Values from experiment

Experiments find that Sc (P63/mmc, close-packed hexagonal) has a work function of 3.3 eV.
Experiments find that W ((310) face) has a work function of 4.3 eV.